Measured properties

When Al0.9964Zr0.0036 (polycrystal, rapidly quenched foil, 1.2 wt% Zr, 423 K) is measured, the linear thermal expansion coefficient is 23.04 10⁻⁶/K.
When U (along c, 298 to 598 K) is measured, the linear thermal expansion coefficient is 23.9 10⁻⁶/K.
Researchers measured NH4H2AsO4 (tetragonal, paraelectric, along c, 223 to 323 K) and found that its linear thermal expansion coefficient is 5.8 10⁻⁶/K.
Researchers measured BN (P63mc, wurtzite, along a, 300 K) and found that its linear thermal expansion coefficient is 2 10⁻⁶/K.
Researchers measured Pt (1200 K) and found that its linear thermal expansion coefficient is 11.7 10⁻⁶/K.
When Fe (bcc, 100 K) is measured, the linear thermal expansion coefficient is 5.6 10⁻⁶/K.
Researchers measured ZnS (P63mc, wurtzite, along a, 300 K) and found that its linear thermal expansion coefficient is 6.7 10⁻⁶/K.
When S (100 K) is measured, the linear thermal expansion coefficient is 42 10⁻⁶/K.